Reported measurements

| formula | melting point [°C], measured |
|---|---|
| Mo | 2619 |
| Ag2S (α, argentite, cubic) | 825 |
| SrHCl (P4/nmm, PbFCl type) | 840 |
| InSb (F-43m, sphalerite) | 523 |